formula, source, activation energy of diffusion [kJ/mol]
"Zr (Im-3m, polycrystal, β, for Nb, 1167 to 1433 K)", measured, 131.9
"CaCO3 (R-3c, calcite, in CO2, for O, 923 to 1123 K)", measured, 421.9
"Fe85Co15 (polycrystal, for Co, 1233 to 1493 K)", measured, 289.7
"Fe93.2Co6.8 (polycrystal, bcc, for Co, 1153 to 1193 K)", measured, 146.5
"Al2O3 (R-3c, α, bulk diffusion, attributed to interstitial migration, for Ag)", measured, 331
"U (polycrystal, γ, for Cr, 1070 to 1311 K)", measured, 102.4
"Al (self-diffusion via vacancies, approximate value, for Al)", measured, 120
"Fe (Fm-3m, γ, for Ni, 1203 to 1323 K)", measured, 280.5
"Na (Im-3m, A2, representative literature value, for Na)", measured, 45
"Ge (for Ge, 1003 to 1189 K)", measured, 324.5
"Al0.507Co0.493 (polycrystal, for Co, 1273 to 1473 K)", measured, 272.1
"Ti (polycrystal, for Nb, 1223 to 1784 K)", measured, 129.9
"Fe3Al (Pm-3m, B2, approximate composition, for Fe)", measured, 232
"CrFeCoNi (fcc, tracer diffusion, for Co)", measured, 240
"Fe (fcc, for Fe)", measured, 283.82
"Fe0.972Co0.028 (for Co, 903 to 1023 K)", measured, 266.3